[experimental] InGaZnO4 (epitaxial film): density = 6.1 g/cm³
[experimental] NiS (millerite, specific gravity of natural mineral): density = 5.5 g/cm³
[experimental] Na4Ge2S6(H2O)14 (triclinic): density = 1.778 g/cm³
[experimental] Rh2O3 (powder, described as amorphous powder): density = 8.2 g/cm³
[experimental] Sr3Te(Zn2Ge)Ge2O14 (trigonal): density = 5.274 g/cm³
[experimental] Ar (Fm-3m, fcc, 4 K): density = 1.77 g/cm³
[experimental] MgSO4(H2O) (kieserite): density = 2.573 g/cm³
[experimental] Ag6HgSiSe6 (orthorhombic γ-phase, calculated from X-ray cell): density = 6.929 g/cm³